Experimental results

| formula | refractive index, experimental |
|---|---|
| PbSO4 (at 589 nm, anglesite, least principal value) | 1.88 |
| NaCl (Fm-3m, at 2000 nm, rock salt) | 1.54 |
| MnSO4(H2O)4 (at 589 nm, middle principal value, 298 K) | 1.518 |
| Ca5(PO4)3Br (P63/m, at 589 nm, apatite, in the basal plane) | 1.682 |
| CsSc(SO4)2 (P321, at 589 nm, trigonal, anhydrous alum type, along c) | 1.56 |
| Be3Al2Si6O18 (at 589 nm, beryl, colourless, along c, 293 K) | 1.569 |
| C (Fd-3m, at 1500 nm, diamond, natural diamond) | 2.386 |
| SrSO4 (at 589 nm, celestine, middle principal value, 221 K) | 1.624 |
| MgF2 (polycrystal, at 500 nm) | 1.3877 |
| Ca(VO)(Si4O10)(H2O)4 (at 589 nm, cavansite, least principal value) | 1.542 |
| H2O (at 1e+07 nm, ice, 213 K) | 1.7773 |
| SrTiO3 (Pm-3m, cubic perovskite) | 2.412 |
| TiO2 (Pbca, brookite) | 2.64 |
| LaSF (tetragonal, PbFCl type, least principal value) | 2.06 |
| TiO2 (P42/mnm, at 589 nm, rutile, greatest principal value) | 2.903 |
| Na3K6Ti2Al2Si8O26Cl3 (C2/m, at 589 nm, altisite, middle principal value) | 1.625 |